Hg3Se2Br2
Forbidden gap: 2.22 eV

Hg2GeSe4
Forbidden gap: 1.17 eV